{"formula": "In0.53Ga0.47As (300 K)", "source": "measured", "electron mobility [cm²/(V s)]": 7000}
{"formula": "InP (film, highest value, GSMBE-grown, electron concentration below 1e15 cm-3, 77 K)", "source": "measured", "electron mobility [cm²/(V s)]": 112000}
{"formula": "Ga2Te3 (F-43m, sphalerite, 300 K)", "source": "measured", "electron mobility [cm²/(V s)]": 50}
{"formula": "Si (intrinsic (lattice) mobility, Hall, 298 K)", "source": "measured", "electron mobility [cm²/(V s)]": 1610}
{"formula": "InP (film, 2e+14 carriers per cm³, nominally undoped, atmospheric pressure MOCVD, Hall, 77 K)", "source": "measured", "electron mobility [cm²/(V s)]": 145000}
{"formula": "In4Sn3O12 (film, 1e+21 carriers per cm³, Hall)", "source": "measured", "electron mobility [cm²/(V s)]": 20}
{"formula": "GaAs (film, 4.1e+18 carriers per cm³, n-type, Se-doped, as grown, Hall, 300 K)", "source": "measured", "electron mobility [cm²/(V s)]": 1870}
{"formula": "Gd0.22Y0.78N (film, 6.4e+20 carriers per cm³, Hall, 298 K)", "source": "measured", "electron mobility [cm²/(V s)]": 19.2}
{"formula": "ZnO (film, 2e+20 carriers per cm³, Al-doped, 2 wt% Al2O3 target, 320 nm thick, before damp heat)", "source": "measured", "electron mobility [cm²/(V s)]": 27}
{"formula": "ZnO (film, 4e+17 carriers per cm³, n-type, MOCVD on sapphire, 298 K)", "source": "measured", "electron mobility [cm²/(V s)]": 24}
{"formula": "GaP0.1As0.9 (6e+17 carriers per cm³, epitaxial, n-type, Se, Te or Sn doped, 300 K)", "source": "measured", "electron mobility [cm²/(V s)]": 4000}
{"formula": "In0.53Ga0.47As (pure, 300 K)", "source": "measured", "electron mobility [cm²/(V s)]": 15000}
{"formula": "Ga2O3 (Hall, 1073 to 1273 K)", "source": "measured", "electron mobility [cm²/(V s)]": 10}
{"formula": "ZnSe (film, 1.1e+16 carriers per cm³, MBE film, unintentionally doped, 298 K)", "source": "measured", "electron mobility [cm²/(V s)]": 550}
{"formula": "AlSb (pure material, approximate guide value, 300 K)", "source": "measured", "electron mobility [cm²/(V s)]": 300}
{"formula": "Pb0.995Sn0.005Te0.997I0.003 (6.1e+19 carriers per cm³, cubic, n-type, Hall, 298 K)", "source": "measured", "electron mobility [cm²/(V s)]": 612}
{"formula": "InP (film, n-type, 5e15 to 1e16 per cm3, single-crystal epitaxial film 50-150 um thick, 77 K)", "source": "measured", "electron mobility [cm²/(V s)]": 19000}
{"formula": "C (Fd-3m, diamond)", "source": "measured", "electron mobility [cm²/(V s)]": 2000}
{"formula": "Si (1.3e+16 carriers per cm³, n-type, P-doped, Hall, 298 K)", "source": "measured", "electron mobility [cm²/(V s)]": 1260}
{"formula": "GaP (maximum (intrinsic or purest) value, 300 K)", "source": "measured", "electron mobility [cm²/(V s)]": 160}
{"formula": "InP (n-type, Si-implanted layer, 1.8e17 cm-3 Si, annealed, second ingot, Hall, 300 K)", "source": "measured", "electron mobility [cm²/(V s)]": 2660}
{"formula": "GaAs (film, 3.7e+18 carriers per cm³, n-type, Si-doped epitaxial layer, 293 K)", "source": "measured", "electron mobility [cm²/(V s)]": 1670}
{"formula": "CdTe (film, 5.4e+12 carriers per cm³, sputtered film after CdCl2 treatment, Hall)", "source": "measured", "electron mobility [cm²/(V s)]": 1.18}
{"formula": "(Al0.12Ga0.88)2O3 (C2/m, film, 5.3e+17 carriers per cm³, β, n-type doped, grown by PAMBE at 600 °C)", "source": "measured", "electron mobility [cm²/(V s)]": 11}
{"formula": "GaN (film, 9.5e+15 carriers per cm³, n-type, Si-doped, Hall, 298 K)", "source": "measured", "electron mobility [cm²/(V s)]": 1200}
{"formula": "PbTe0.99965I0.00035 (polycrystal, 5.4e+18 carriers per cm³, n-type, spark plasma sintered, Hall, 300 K)", "source": "measured", "electron mobility [cm²/(V s)]": 1180}
{"formula": "BaSnO3 (3.4e+20 carriers per cm³, La-doped, flux-grown, Hall, 298 K)", "source": "measured", "electron mobility [cm²/(V s)]": 78}
{"formula": "ZnO (earlier hydrothermal sample, approximate, Hall, 200 K)", "source": "measured", "electron mobility [cm²/(V s)]": 300}
{"formula": "InP (film, 5e+14 carriers per cm³, n-type, MOVPE from TBP, Hall, 300 K)", "source": "measured", "electron mobility [cm²/(V s)]": 4403}
{"formula": "Si (weak doping limit, 300 K)", "source": "measured", "electron mobility [cm²/(V s)]": 1350}
{"formula": "CdSe (β, largest measured, nearly pure, 300 K)", "source": "measured", "electron mobility [cm²/(V s)]": 500}
{"formula": "CdSe (film, n-type, electrodeposited film annealed in air at 340 C, 298 K)", "source": "measured", "electron mobility [cm²/(V s)]": 1.93}